Measured properties

composition & method & density [kg/m³] \\
\hline
ZrB2 (P6/mmm, AlB2 type) & experiment & 6085 \\
PbCO3 (orthorhombic, 298 K) & experiment & 6600 \\
Y3Al5O12 (Ia-3d) & experiment & 4650 \\
SiC (P63mc, 6H, 300 K) & experiment & 3210 \\